[experimental] KAlSi2O6 (low leucite): unit cell = a = 13.04 Å, c = 13.85 Å
[experimental] Rb2MnF6: unit cell = a = 5.86 Å, c = 9.5 Å